| Crystal | Band gap (eV) |
|---|---|
| YRuB₂ | 0 |
| B (β-rhombohedral) | 1.56 |